| Compound | Band gap (eV) |
|---|---|
| UMn2Ge2 | 0 |
| URuAl | 0 |